Reported measurements

Researchers measured Al2O3 (ceramic, rhombohedral, 293 K) and found that its thermal conductivity is 27 W/(m K).
When Fe (Armco iron, 99.92% pure, 293 K) is measured, the thermal conductivity is 71.1 W/(m K).